AgMg3
Band gap: 0 eV

AgGaS2
Band gap: 2.7 eV